{"formula": "Na2B4O7", "source": "measured", "melting point [°C]": 742.5}
{"formula": "NaSmF4 (hexagonal, incongruent)", "source": "measured", "melting point [°C]": 834}
{"formula": "Ti2O3", "source": "measured", "melting point [°C]": 1760}
{"formula": "Ca3SiO5 (alite)", "source": "measured", "melting point [°C]": 2070}
{"formula": "Fe (ingot iron, commercial purity)", "source": "measured", "melting point [°C]": 1539}
{"formula": "CaO (cubic)", "source": "measured", "melting point [°C]": 2899}
{"formula": "Li8Zr3Si5O20", "source": "measured", "melting point [°C]": 1154}
{"formula": "BrF2SbF6", "source": "measured", "melting point [°C]": 129.8}
{"formula": "CaCN2 (hexagonal)", "source": "measured", "melting point [°C]": 1300}
{"formula": "N2H5ClO3 (solid)", "source": "measured", "melting point [°C]": 80}
{"formula": "Pu (ε, high-purity sample, on heating)", "source": "measured", "melting point [°C]": 634}
{"formula": "Hf(BH4)4", "source": "measured", "melting point [°C]": 29}